MgAl6O10 (spinel, synthetic) by measurement -> Abbe number 66
ZnSe (infrared, 8-12 um: (n10-1)/(n8-n12)) by measurement -> Abbe number 59
MgO (infrared Abbe number, 3-5 um band) by measurement -> Abbe number 12
SiO2 (amorphous, fused silica, 293 K) by measurement -> Abbe number 68
ZnS (infrared, 8-12 micron band) by measurement -> Abbe number 23
SiO2 (amorphous, fused silica) by measurement -> Abbe number 68
KH2PO4 (tetragonal, along c) by measurement -> Abbe number 70
SrTiO3 by measurement -> Abbe number 13
CaF2 (fluorite, e line, F' and C' lines, 293 K) by measurement -> Abbe number 95